Reported measurements

When Pd (83 to 273 K) is measured, the linear thermal expansion coefficient is 10.16 10⁻⁶/K.
Researchers measured Si (rounded guide value) and found that its linear thermal expansion coefficient is 2.6 10⁻⁶/K.